composition, source, thermal conductivity [W/(m K)]
"N2 (solid, 20 K)", measured, 0.4
"Mg (solid at the melting point, 923 K)", measured, 145
"AlN (P63mc, wurtzite, approximate value)", measured, 270
"CaO (ceramic, rough value, 673 K)", measured, 9
"Mg2Al4Si5O18 (ceramic, cordierite, 373 K)", measured, 2.6
"Fe (Im-3m, bcc, 293 K)", measured, 81
"C (ceramic, graphite, corrected to zero porosity, 873 K)", measured, 92.22
"Al2O3 (R-3c, α, 100 K)", measured, 400